Sn (I41/amd, white tin, for Zn) | experimental | activation energy of diffusion 0.51 eV
Ge (for Ag, 973 to 1173 K) | experimental | activation energy of diffusion 1 eV
Fe (α, for C) | experimental | activation energy of diffusion 0.87 eV
Al2O3 (ceramic, for Al, 1943 to 2178 K) | experimental | activation energy of diffusion 5 eV
SnO2 (ceramic, oxygen pressure 1 atm, for Sn, 1253 to 1653 K) | experimental | activation energy of diffusion 5.1 eV
GaAs (for Cd, 700 to 1250 K) | experimental | activation energy of diffusion 2.4 eV
Fe (α, for O) | experimental | activation energy of diffusion 0.98 eV
AgBr (undoped crystal, Arrhenius region, for Cu, 343 to 673 K) | experimental | activation energy of diffusion 0.46 eV
Si (approximate, neglects concentration effects, for As) | experimental | activation energy of diffusion 4 eV
SiO2 (amorphous, silica glass, for Cl2, 1433 to 1973 K) | experimental | activation energy of diffusion 2.2 eV
Ti (α, for N, 1623 to 1973 K) | experimental | activation energy of diffusion 2.5 eV
SiC (Al-doped, for C) | experimental | activation energy of diffusion 6.1 eV